{"formula": "YBa2Cu3O6.35", "source": "measured", "magnetic order": "antiferromagnetic"}
{"formula": "USb (type I)", "source": "measured", "magnetic order": "antiferromagnetic"}
{"formula": "BaFe12O19 (hexaferrite)", "source": "measured", "magnetic order": "ferrimagnetic"}
{"formula": "FeF3 (rhombohedral, canted)", "source": "measured", "magnetic order": "antiferromagnetic"}
{"formula": "HoB6", "source": "measured", "magnetic order": "antiferromagnetic"}
{"formula": "VCl3", "source": "measured", "magnetic order": "antiferromagnetic"}
{"formula": "YbScO3 (orthorhombic, metastable phase)", "source": "measured", "magnetic order": "antiferromagnetic"}
{"formula": "MnTe (hexagonal, NiAs-related)", "source": "measured", "magnetic order": "antiferromagnetic"}
{"formula": "Gd2O2S (ceramic)", "source": "measured", "magnetic order": "antiferromagnetic"}
{"formula": "TlSr2YCu2O7 (1212)", "source": "measured", "magnetic order": "antiferromagnetic"}
{"formula": "Nd0.65Y0.35MnO3 (A-type, Mn spins along b)", "source": "measured", "magnetic order": "antiferromagnetic"}
{"formula": "LaMnO3 (Jahn-Teller distorted perovskite)", "source": "measured", "magnetic order": "antiferromagnetic"}
{"formula": "Tb (below 220 K; helical antiferromagnetic from 220 to 228 K)", "source": "measured", "magnetic order": "ferromagnetic"}
{"formula": "Cs2MnNiF6 (12R)", "source": "measured", "magnetic order": "ferrimagnetic"}
{"formula": "Y2BaCuO5 (green phase)", "source": "measured", "magnetic order": "antiferromagnetic"}
{"formula": "ErRh4B4 (0.05 K)", "source": "measured", "magnetic order": "ferromagnetic"}